HReO4 (298 K) was studied experimentally, and its standard entropy equals 37.8 cal/(mol K).
As measured, PbSiO3 (monoclinic, 298 K) is found to have a standard entropy of 26.2 cal/(mol K).
ZrC0.96 (S(298.15 K) - S(0 K), 298.15 K) was studied experimentally, and its standard entropy equals 7.93 cal/(mol K).
As measured, Ca2SiO4 (γ, 298 K) is found to have a standard entropy of 28.87 cal/(mol K).
As measured, Cu2Sb (298 K) is found to have a standard entropy of 30.23 cal/(mol K).
Cu (third-law, heat capacities fitted to a universal curve, 298 K) was studied experimentally, and its standard entropy equals 8.04 cal/(mol K).
As measured, FeS (pyrrhotite, iron-rich, 298 K) is found to have a standard entropy of 14.41 cal/(mol K).
As measured, CsCN (298 K) is found to have a standard entropy of 33.4 cal/(mol K).
Si (Fd-3m, diamond, 298 K) was studied experimentally, and its standard entropy equals 4.5 cal/(mol K).
CdF2 (298 K) was studied experimentally, and its standard entropy equals 19 cal/(mol K).
As measured, Li2O2 (298 K) is found to have a standard entropy of 13.5 cal/(mol K).
As measured, SrCl2 (298 K) is found to have a standard entropy of 28 cal/(mol K).
As measured, RbI (298 K) is found to have a standard entropy of 28.21 cal/(mol K).
Rb (bcc) was studied experimentally, and its standard entropy equals 18.22 cal/(mol K).
Ba2SiO4 (298 K) was studied experimentally, and its standard entropy equals 43.5 cal/(mol K).
As measured, CeS (298 K) is found to have a standard entropy of 17.7 cal/(mol K).
As measured, SiO2 (alpha-quartz, 298 K) is found to have a standard entropy of 10 cal/(mol K).
NH4HSe (298 K) was studied experimentally, and its standard entropy equals 23.1 cal/(mol K).
OsO4 (yellow, 298 K) was studied experimentally, and its standard entropy equals 34.4 cal/(mol K).
As measured, PbSO4 (II) is found to have a standard entropy of 35.2 cal/(mol K).
Ca2SiO4(H2O)1.17 (298 K) was studied experimentally, and its standard entropy equals 38.4 cal/(mol K).
Al2O3 (298 K) was studied experimentally, and its standard entropy equals 12.5 cal/(mol K).
As measured, Fe0.95O (298 K) is found to have a standard entropy of 13.76 cal/(mol K).
As measured, KMnF3 (cubic, S-S0, from heat capacity measured at 80-300 K, 298.15 K) is found to have a standard entropy of 38.02 cal/(mol K).